- Al12(SO4)5(OH)26(H2O)20 (at 589 nm, zaherite, greatest principal value): refractive index (lab-measured) 1.499
- C (at 589 nm, 4-coordinate polymorph): refractive index (lab-measured) 2.42
- NaCaAlF6(H2O) (P21/c, at 589 nm, thomsenolite, middle principal value): refractive index (lab-measured) 1.4136
- KAl2(AlSi3O10)(OH)2 (at 589 nm, muscovite, natural rose-muscovite, minor Li, Rb, F, greatest principal value): refractive index (lab-measured) 1.589
- NaFe9(OH)10(PO4)6(H2O)5 (at 589 nm, least principal value): refractive index (lab-measured) 1.787
- CaF2 (ceramic, at 3000 nm, hot-pressed): refractive index (lab-measured) 1.42
- Si (at 250 nm): refractive index (lab-measured) 1.694
- K2Ca2(SO4)3 (at 589 nm, only one index listed): refractive index (lab-measured) 1.527